Reported measurements

- Ba3.6Sr0.9Nd9Ti18O54 (ceramic, near 3 GHz): static permittivity (lab-measured) 86.7
- LiGaO2 (eps11, unclamped, along X): static permittivity (lab-measured) 7.18
- Ca3NiTa2O9 (ceramic, microwave frequency): static permittivity (lab-measured) 22
- Ca2InTaO6 (ceramic, at microwave frequency): static permittivity (lab-measured) 24